Experimental results

[experimental] GdCl3 (Y(OH)3 type): Curie-Weiss temperature = 2.6 K